Measured properties

Tl2Mn2O7 (Fd-3m, pyrochlore, onset of optical conductivity, with absorption tail below, reflectance, 295 K) was studied experimentally, and its optical gap equals 1.6 eV. As measured, Fe0.25Ti0.75O1.875 (film, passive film, mobility gap) is found to have an optical gap of 3.0 eV. As measured, TiO2 (P42/mnm, ceramic, rutile, diffuse reflectance Tauc plot) is found to have an optical gap of 2.9 eV. ZnSe (film, cubic, layer in ZnSe/ZnS bilayer film, optical absorption) was studied experimentally, and its optical gap equals 2.6 eV. SrTaO2N (perovskite, diffuse reflectance) was studied experimentally, and its optical gap equals 2.2 eV. As50Se50 (amorphous, photon energy where absorption coefficient is about 8 cm-1, optical transmission, 298 K) was studied experimentally, and its optical gap equals 1.6 eV. EuO (fcc, 4f7 to 5d t2g gap) was studied experimentally, and its optical gap equals 1.1 eV. As measured, RuP2 (direct, 300 K) is found to have an optical gap of 0.8 eV. As measured, CuInSe2 (film, copper-poor, deposited at 450 C) is found to have an optical gap of 1.0 eV. As measured, CdSe (P63mc, wurtzite) is found to have an optical gap of 1.7 eV. LiNbO3 (film, direct, polycrystalline, ion-beam sputtered, optical absorption) was studied experimentally, and its optical gap equals 3.8 eV. As measured, TiO2 (anatase, bulk absorption edge) is found to have an optical gap of 3.2 eV.